Laboratory data

formula	vacancy migration energy (measured) [eV]
Ag0.7Zn0.3 (α, quasi-stationary stage kinetics, 203 to 343 K)	0.56
BaF2 (free vacancy, enthalpy, for F)	0.59
KBr (cation vacancy, for K)	0.65
KCl (for K)	0.8
CsCl (β, for Cl, 553 to 733 K)	0.34
LiI (for Li, 453 to 693 K)	0.38
Cu0.9Zn0.1 (α-brass, derived from 0.4 eV activation energy under 30 keV Ne bombardment, assuming vacancy-interstitial recombination)	0.8
MgO (slower vacancy species, probably O; purified Norton MgO, 1-MeV electron irradiation, edge-on loops)	1.95